Experimental results

composition & method & superconducting temperature [K] \\
\hline
TlBa2CaCu2O7 & experiment & 103 \\
Mo2BC & experiment & 7.5 \\
V3Si (approximate value) & experiment & 17 \\
Sn & experiment & 3.6 \\
RbCs2C60 (ambient pressure) & experiment & 33 \\
BSr2Ca2Cu3O9 (tetragonal, oxygen content 9+delta) & experiment & 75 \\
ZrV2 (homogeneous equilibrium alloy) & experiment & 9.64 \\
Be (film, quench-condensed film) & experiment & 9.95 \\
V3Ga & experiment & 14.5 \\
SrTiO3 (1e+18 carriers per cm³, electron-doped, lowest doping studied) & experiment & 0.05 \\
Bi (film, thin film, approximate, depends on deposition temperature) & experiment & 6 \\
YBa2Cu3O7 (orthorhombic, oxygen content 7-delta) & experiment & 93 \\
YBa2Cu3O6.67 (polycrystal, orthorhombic, transition midpoint) & experiment & 52 \\
YBa2Cu3O7 (film, zero resistivity, transition width 3 K, rf sputtered) & experiment & 87 \\
PbMo6S8 & experiment & 12 \\
SrTiO3 (doping not stated; varies between samples) & experiment & 0.43 \\
PdTe2 (P-3m1, CdI2 type, before pyridine intercalation) & experiment & 1.45 \\
ErMo6Se8 (hR15 (Mo6PbS8)) & experiment & 6.2 \\
PRh2 (Fm-3m, C1) & experiment & 1.3 \\
Ti0.03Tc0.97 (P63/mmc, polycrystal, hcp, as-cast) & experiment & 10.56 \\
TlBa2Ca3Cu4O11 (Tl-1234, highest reported, ideal formula) & experiment & 127 \\
V3Ga (A15, approximate, formed at 800 C) & experiment & 14.5 \\
V3Ga (Pm-3n, Cr3Si type, approximate, after ordering anneal) & experiment & 16 \\
HgBa2Ca2Cu3O8 (Hg1223) & experiment & 133 \\